Reported measurements

| formula | nanoindentation hardness [kgf/mm²], measured |
|---|---|
| TiN (film, coating) | 2400 |
| Sn (Vickers indenter) | 11 |